Laboratory data

CdIn2S4 (2.7e+13 carriers per cm³, grown from melt with S excess, Hall, 120 K) | experimental | electron mobility 25 cm²/(V s)
Ga2O3 (C2/m, film, 9.5e+17 carriers per cm³, β, Si-doped (001) homoepitaxial film, approximate value, Hall, 298 K) | experimental | electron mobility 42 cm²/(V s)
InSb (F-43m, zinc blende, intrinsic or lightly doped, 300 K) | experimental | electron mobility 80000 cm²/(V s)
Si (approximate value, 298 K) | experimental | electron mobility 1600 cm²/(V s)
La3S4 (298 K) | experimental | electron mobility 3.5 cm²/(V s)
Si (nearly pure, intrinsic, 300 K) | experimental | electron mobility 1350 cm²/(V s)
BaSnO3 (film, La-doped, modified MBE) | experimental | electron mobility 150 cm²/(V s)
InP (low doping, low field, 298 K) | experimental | electron mobility 4900 cm²/(V s)
NbO2 (low-temperature phase (distorted rutile), polaron, along a, drift, 300 K) | experimental | electron mobility 0.016 cm²/(V s)
Cd3As2 (film, 4% Ni-doped thin film, sheet density 1.4e12 cm-2, Hall, 3 K) | experimental | electron mobility 560 cm²/(V s)
SiC (P63mc, 1e+17 carriers per cm³, 6H, n-type) | experimental | electron mobility 250 cm²/(V s)
TiO2 (P42/mnm, rutile, along c, 298 K) | experimental | electron mobility 1 cm²/(V s)
PbTe (5e+19 carriers per cm³, n-type ingot, under 1 vol% Pb and Te inclusions, Hall, 300 K) | experimental | electron mobility 900 cm²/(V s)
Si (Fd-3m, diamond) | experimental | electron mobility 1417 cm²/(V s)
AlN (film, n-type, Si-doped 3.5e17 cm-3, 220 K) | experimental | electron mobility 730 cm²/(V s)
SnO2 (film, 4.4e+20 carriers per cm³, F-doped, spray-deposited, Hall) | experimental | electron mobility 30 cm²/(V s)
CdS (film, 1.9e+19 carriers per cm³, Cl-doped, H2-annealed 350 C 20 min, Hall, 298 K) | experimental | electron mobility 4.5 cm²/(V s)
InP (typical bulk value, 298 K) | experimental | electron mobility 4600 cm²/(V s)
GaAs (semi-insulating, O-doped, Hall, 420 K) | experimental | electron mobility 3200 cm²/(V s)
GaAs0.73P0.27 (film, epitaxial layer, Hall, 298 K) | experimental | electron mobility 4900 cm²/(V s)
ZnS (298 K) | experimental | electron mobility 150 cm²/(V s)
InSb (F-43m, zincblende, carrier density below 1e15 cm-3, 77 K) | experimental | electron mobility 400000 cm²/(V s)
Ga0.6Al0.4As (film, MBE, Si-doped 1e18 cm-3, approximate value, Hall, 298 K) | experimental | electron mobility 220 cm²/(V s)
Bi2Te3 (R-3m, trigonal) | experimental | electron mobility 1200 cm²/(V s)